- W0.74Re0.26 (polycrystal, 0.5 mm wire, 1273 K): resistivity (measured) 55.5 μΩ cm
- Fe0.923Si0.077 (298 K): resistivity (measured) 60 μΩ cm
- Cu (polycrystal, electrodeposited, fluoborate bath, fibrous): resistivity (measured) 1.73 μΩ cm
- Mg0.9547Al0.0453 (400 K): resistivity (measured) 15.2 μΩ cm
- Ni0.82Fe0.18 (film, 251.5 nm thick film on glass): resistivity (measured) 19.7 μΩ cm
- Pu (ideal, residual resistivity subtracted, 250 K): resistivity (measured) 145 μΩ cm
- Ba (Im-3m, bcc): resistivity (measured) 29.4 μΩ cm
- Ni0.947Mn0.053 (nominal 5 wt% Mn, 273 K): resistivity (measured) 18 μΩ cm
- Sn (β, metallurgical tin): resistivity (measured) 11.8 μΩ cm
- Pt (1273 K): resistivity (measured) 43.1 μΩ cm
- Cr (at 0 or 20 C, not specified which): resistivity (measured) 12.9 μΩ cm
- Pd0.5Ag0.5: resistivity (measured) 32 μΩ cm
- Bi2Sr2Ca2Cu3O10 (Bi2223, in the basal plane, 300 K): resistivity (measured) 380 μΩ cm
- Au (defect contribution subtracted, 298 K): resistivity (measured) 2.2 μΩ cm
- Be (298 K): resistivity (measured) 3.6 μΩ cm
- Er (298 K): resistivity (measured) 83.3 μΩ cm